[measured] Sn (at the melting point): mean surface energy = 0.68 J/m²
[measured] Au (solid-vapor): mean surface energy = 1.4 J/m²
[measured] Ag (at high temperature, in vacuum or inert gas): mean surface energy = 1.13 J/m²
[measured] Fe2O3 (haematite, surface free energy in vacuo): mean surface energy = 1.357 J/m²